Experimental results

| composition | piezoelectric coefficient e33 [C/m²], lab-measured |
|---|---|
| BaTiO3 (transversely isotropic constant set, poling along 3) | 19 |
| PbMg0.2233Nb0.4467Ti0.33O3 (poled, small signal, laboratory grade) | 20 |